Experiment gives GaAs (298 K) a pressure derivative of the bulk modulus of 4.49.
Experiment gives MgO (77.4 K) a pressure derivative of the bulk modulus of 4.769.
Experiment gives Fe0.943O (wüstite, adiabatic) a pressure derivative of the bulk modulus of 5.1.
Experiments find that K (295 K) has a pressure derivative of the bulk modulus of 3.85.
Experiments find that TiO2 (P42/mnm, rutile, adiabatic modulus, Hill average, 298 K) has a pressure derivative of the bulk modulus of 6.76.
Experiment gives CeS (powder, isothermal) a pressure derivative of the bulk modulus of 2.2.
Experiment gives CsAl(SO4)2(H2O)12 (cubic, adiabatic modulus, 298 K) a pressure derivative of the bulk modulus of 5.97.
Experiments find that NiS (P63/mmc, powder, NiAs type) has a pressure derivative of the bulk modulus of 4.4.
Experiments find that NaF (villiaumite) has a pressure derivative of the bulk modulus of 4.9.
Experiment gives Re (P63/mmc, hcp, 298 K) a pressure derivative of the bulk modulus of 4.3.
Experiments find that Ge (4-coordinated) has a pressure derivative of the bulk modulus of 4.4.
Experiments find that AgBr (bromyrite, isothermal) has a pressure derivative of the bulk modulus of 5.9.
Experiments find that KI (Pm-3m, CsCl structure, high-pressure phase, equation-of-state fit extrapolated to zero pressure) has a pressure derivative of the bulk modulus of 5.77.
Experiment gives C (diamond) a pressure derivative of the bulk modulus of 3.5.
Experiments find that CsCl (Pm-3m, CsCl structure, from equation-of-state fit) has a pressure derivative of the bulk modulus of 5.58.
Experiment gives Th (isothermal, 298 K) a pressure derivative of the bulk modulus of 6.2.